Measured properties

Fe (Im-3m, bcc) | experimental | spin-wave stiffness 280 meV Å²